Experimental results

composition, source, extinction coefficient
"C (amorphous, film, at 632 nm, diamond-like carbon, laser-ablated from graphite, 1064 nm, 5e11 W/cm2, 25% sp2)", measured, 0.32
"Rh (film, at 1500 nm, indicative, varies with preparation)", measured, 10.031
"Ni (film, at 582 nm)", measured, 3.8
"SiO2 (at 10000 nm, quartz, in the basal plane)", measured, 0.0519